According to lab measurements, Li6BeF4ZrF8 (shorter of two dodecahedral Zr-F distances, for Zr-F) has a bond length of 2.05 Å.